Experimental results

Ac (cubic, 298 K) was studied experimentally, and its density equals 10 g/cm³.
As measured, Pr (given as specific gravity) is found to have a density of 6.772 g/cm³.
As measured, NaAl11O17 (β-alumina) is found to have a density of 3.23 g/cm³.
As measured, (NH4)4Ce(SO4)4(H2O)2 (298 K) is found to have a density of 2.284 g/cm³.
Ba2DySbO6 (Fm-3m, cubic) was studied experimentally, and its density equals 7.259 g/cm³.
As measured, Ni4Zr is found to have a density of 8.4 g/cm³.
Pb (specific gravity) was studied experimentally, and its density equals 11.4 g/cm³.
As measured, Tl6I4Se (tetragonal) is found to have a density of 7.4 g/cm³.
As measured, FeWO4 (ferberite, specific gravity of natural mineral) is found to have a density of 7.5 g/cm³.
Ni9As3O16 (aerugite, synthetic) was studied experimentally, and its density equals 5.85 g/cm³.
Sr (293 K) was studied experimentally, and its density equals 2.67 g/cm³.
Sn5O6Se4 was studied experimentally, and its density equals 6.62 g/cm³.